Experimental results

composition	reflectance (measured) [%]
Fe3O4 (Fd-3m, magnetite, green light, polished section)	21
CaF2 (at 94000 nm, fluorite, residual-ray band)	20.4
PbTe (at 8266 nm)	50
Nb (at 413 nm)	48.5
CoAl (Pm-3m, at 570 nm, CsCl structure, polished and annealed, hemispherical collection, 298 K)	44.7
Bi4TeS2 (R-3m, at 400 nm, joséite, R1, lower of two polarisations, natural mineral)	57.2
Ni (at 540 nm)	60.7
Bi2Se2Te (at 420 nm, skippenite, R2, higher reflectance of anisotropic section, natural sample)	43